Reported measurements

| composition | resistivity [μΩ cm], measured |
|---|---|
| Ba (residual resistivity subtracted, 295 K) | 39 |
| TiB2 (16.5 and 90 deg orientation to growth axis, crystal length 1.5 cm, 298 K) | 6.7 |
| Hg (solid, solid, extrapolated to melting point) | 20 |
| Al (hard-drawn, 293 K) | 2.8 |
| Ni (400 K) | 11.78 |
| Pt (99.9% Pt) | 9.85 |
| Mg (273 K) | 4.18 |
| Ga (orthorhombic, principal component rho33, 298 K) | 8.1 |
| Na (bcc, electrical conductivity, 273 K) | 4.35 |
| Zn (wrought metal, 293 K) | 5.92 |
| Cd (P63/mmc, hcp, polycrystalline average deduced from single-crystal values, 273 K) | 6.73 |
| Zr (80 K) | 6.64 |